Band gap
- TlMg: 0 eV
- Tl₃AsS₄: 1.8 eV